Reported measurements

composition, source, melting point [°C]
Na5Hf2F13 (incongruent), measured, 620
Pb5B8O17 (incongruent), measured, 548
CaF2, measured, 1425
"Ag6HgSiSe6 (orthorhombic, γ-phase, congruent)", measured, 939
As2Cu5 (incongruent), measured, 710
SrB6, measured, 2235
Na3AlF6, measured, 995
Fe3O4, measured, 1591
Cs2AlP3O10, measured, 780
"HoBa2Cu3O7 (incongruent (peritectic decomposition), in air, oxygen content nominal)", measured, 990
K2Mn2(SO4)3, measured, 850
PO(NCS)3, measured, 13.8
CuCd2GaSe4 (incongruent), measured, 1047
MnAlF5 (incongruent (peritectic)), measured, 875
S (ordinary sulfur), measured, 115.21
Fe3C, measured, 1225